SiO2 (amorphous, fused silica, 150 K) by measurement -> thermal conductivity 0.95 W/(m K)